Al2O3 (ceramic, spark plasma sintered, about 99% dense) by measurement -> Young's modulus 378 GPa
Si3N4 (hexagonal) by measurement -> Young's modulus 318 GPa
Al (polycrystal, EC-0 conductor grade, annealed) by measurement -> Young's modulus 69 GPa
W (fiber, along fiber axis) by measurement -> Young's modulus 410 GPa
Cu (polycrystal, nanocrystalline, grain size 59 nm) by measurement -> Young's modulus 100 GPa
TiB (whisker) by measurement -> Young's modulus 467 GPa
Al2O3 (ceramic, nominal 99.5% Al2O3, specific gravity 3.89, 298 K) by measurement -> Young's modulus 372 GPa
TiO2 by measurement -> Young's modulus 293 GPa